Values from experiment

TcSi (P213, FeSi type) | experimental | unit cell a = 4.755 Å
ZnFe2(SO4)4(H2O)14 (lishizhenite) | experimental | unit cell a = 6.477 Å, b = 15.298 Å, c = 6.309 Å
Ga0.254Al0.746PO4 (291 K) | experimental | unit cell a = 4.931 Å, c = 10.964 Å
Ti3Cu4 (I4/mmm, Ti3Cu4 type) | experimental | unit cell a = 3.126 Å
Ho (P63/mmc, hcp, along a) | experimental | unit cell a = 3.578 Å
TbCrO3 (orthorhombic) | experimental | unit cell a = 5.291 Å
Ga2Lu3 (I4/mcm, Ga2Gd3 type) | experimental | unit cell a = 11.211 Å, c = 14.38 Å
Tb(OH)3 (P63/m, hexagonal) | experimental | unit cell a = 6.312 Å, c = 3.601 Å
Sr0.5TaO3 (P4/mbm, tetragonal tungsten bronze) | experimental | unit cell a = 12.41 Å, c = 3.9 Å
La0.7Sr0.3MnO3 (bulk, pseudocubic cell) | experimental | unit cell a = 3.876 Å
VOBr (FeOCl type, 78 K) | experimental | unit cell a = 3.772 Å, b = 8.377 Å, c = 3.401 Å
Ba(Dy0.67W0.33)O3 (Fm-3m, (NH4)3FeF6 type) | experimental | unit cell a = 8.386 Å
SrHBr (P4/nmm, PbFCl type) | experimental | unit cell a = 4.254 Å, c = 7.29 Å
Pb0.99Ca0.006Nb1.98Ti0.01O5.986 (ceramic, orthorhombic tungsten bronze) | experimental | unit cell a = 17.614 Å, b = 17.975 Å, c = 3.869 Å
NbSi2 (hexagonal) | experimental | unit cell a = 4.797 Å
Bi3Fe5O12 (Ia-3d, film, garnet, rf-magnetron sputtered) | experimental | unit cell a = 12.631 Å